Measured properties

formula	formation enthalpy (measured) [kJ/mol]
CsH (Fm-3m, NaCl type, 298 K)	-50
U3Sb4 (298.15 K)	-450
NbO2 (I, 298.15 K)	-795
Na3Sb (298 K)	-220
KCN (P213, cubic, 298 K)	-112
AlI3 (298 K)	-315
Na4P2O7 (298.15 K)	-3180
InCl3 (C2/m, 298 K)	-537
CaSiF6 (tetragonal, 298.15 K)	-2820
Lu2O3	-1880
Na2UO4 (β, 298.15 K)	-1880
InBr (Cmcm, 298 K)	-175
Ag2Te (298.15 K)	-36
SiO2 (cristobalite, 298 K)	-908
HfO2 (298 K)	-1140
CoCl2 (298.15 K)	-313
Fe2O3 (rhombohedral, 298 K)	-824
Pb(BrO3)2	-134
CaF2 (fluorspar)	-1210
CuCl	-137
AgO (298 K)	-11
BaCl2 (298.15 K)	-855
W5Si3 (tetragonal)	-134
LiNO3 (298 K)	-483